As measured, Al (torsion wave in bar) is found to have a transverse speed of sound of 3.1 km/s.
As measured, Pb (approximate) is found to have a transverse speed of sound of 0.7 km/s.
As measured, Mg2SiO4 (Pnma, forsterite, isotropic average from elastic moduli, 298 K) is found to have a transverse speed of sound of 5 km/s.
Sm (293 K) was studied experimentally, and its transverse speed of sound equals 1.618 km/s.
CaTiO3 (perovskite, isotropic average from elastic moduli, 298 K) was studied experimentally, and its transverse speed of sound equals 5.07 km/s.
Re was studied experimentally, and its transverse speed of sound equals 2.89 km/s.
Mn2SiO4 (isotropic average, from elastic constants, 300 K) was studied experimentally, and its transverse speed of sound equals 3.634 km/s.
As measured, SiO2 (amorphous, fused quartz) is found to have a transverse speed of sound of 3.751 km/s.